Experimental results

[experimental] NbC0.884 (Fm-3m, NaCl type): density = 7.82 g/cm³
[experimental] Rh (293 K): density = 12.3 g/cm³
[experimental] NiSeO4(H2O)6 (tetragonal): density = 2.314 g/cm³
[experimental] Ti (commercially pure, grade 2, 298 K): density = 4.51 g/cm³
[experimental] FeF3 (R-3c, D0_12): density = 3.52 g/cm³
[experimental] MgAl2O4 (cubic, theoretical (full) density): density = 3.59 g/cm³
[experimental] Pb0.5Fe3(SO4)2(OH)6 (plumbojarosite, trigonal, calculated from X-ray cell): density = 3.618 g/cm³
[experimental] CdSeO4(H2O)2 (orthorhombic): density = 3.632 g/cm³
[experimental] KClO4 (rhombic, 283 K): density = 2.52 g/cm³
[experimental] Hg (solid, 195 K): density = 14.393 g/cm³
[experimental] LaSi2: density = 5.14 g/cm³
[experimental] Al2Si4O10(OH)2 (pyrophyllite, mineral specific gravity): density = 2.85 g/cm³
[experimental] Y6Ga3.33S14 (Ce6Al3.33S14 type): density = 4.17 g/cm³
[experimental] Be (P63/mmc, hexagonal close-packed, 298 K): density = 1.8477 g/cm³
[experimental] Rb3(AlSe2)3(GeSe2)7 (monoclinic, calculated from X-ray cell): density = 4.111 g/cm³
[experimental] KBF4 (orthorhombic, 298 K): density = 2.505 g/cm³